Experimental results

formula & method & elastic constant C44 [GPa] \\
\hline
NaCl & experiment & 12.81 \\
Y3Fe2.66Ga2.34O12 (garnet, 300 K) & experiment & 83.6 \\
Ge (Fd-3m, diamond, 77 K) & experiment & 68.16 \\
Na (78 K) & experiment & 5.77 \\
MgY (Pm-3m) & experiment & 39 \\
Ca3Al2Si3O12 (grossular garnet, 1350 K) & experiment & 91.2 \\
AgGaS2 (I-42d, chalcopyrite) & experiment & 24.1 \\
Al (cubic, 298 K) & experiment & 28 \\
Al2O3 (R-3c, corundum, 298 K) & experiment & 145.4 \\
NaClO3 & experiment & 11.8 \\
KI (Fm-3m, NaCl type, adiabatic, 298 K) & experiment & 3.73 \\
Mg0.44Fe0.56O (magnesiowustite) & experiment & 83 \\
HgIn2Te4 (I-42m, defect stannite) & experiment & 21.4 \\
Yb & experiment & 17.7 \\
NaCl (Fm-3m, rocksalt, low-temperature limit) & experiment & 13.2 \\
As (trigonal, 298 K) & experiment & 22.5 \\